Laboratory data

formula	density (measured) [g/cm³]
HgI2 (specific gravity)	6.3
CaWO4 (I41/a, scheelite, 298 K)	6.1
Al2BeO4 (chrysoberyl, approximate, natural mineral)	3.7
CaAl2Si2O8(H2O)4 (P21/c, gismondine)	2.3
Cs11O3 (P21/c)	2.6
NaBa3Mn4Si6O19(OH)3 (Pnma, strakhovite)	3.9
SiO2 (high-temperature quartz, high-temperature form)	2.5
K0.7Na1.1Ca1.6Mg0.2(AlO2)5(SiO2)19(H2O)12.7 (dachiardite)	2.2
Fe3(PO4)2(H2O)8 (C2/m, vivianite, specific gravity)	2.7
FeS2 (marcasite, 298 K)	4.9
Pt0.936Ni0.064	21
Mg (printed as specific gravity)	1.7
MoB2 (rhomb)	7.1
ZrAl3	4.1
PuTl3 (P63/mmc, disordered Mg type, from X-ray cell)	12
K2Ag2Sn2S6 (orthorhombic, calculated from X-ray cell)	3.7